The band gap is 0 eV for CePd2Al, 0 eV for Pd2ZrAl, 4.5 eV for CaGdAlO4 and 0 eV for LiAl.